formula, source, volume thermal expansion coefficient [10⁻⁶/K]
"CrO3 (mean over range, 195 to 298 K)", measured, 170
"NaBr (Fm-3m, rock salt, 295 K)", measured, 134.51
"NaCl (Fm-3m, NaCl type, 303 to 348 K)", measured, 120
"ZrW2O8 (cubic, from lattice parameter, 100 K)", measured, -29.91
"Mg2SiO4 (Pnma, forsterite, 800 K)", measured, 35.9
"H2O (ice I, 153 to 173 K)", measured, 71
"PbTiO3 (tetragonal, average below Curie point)", measured, -19.9
"Ca3Si2O7 (rankinite, 300 K)", measured, 33.1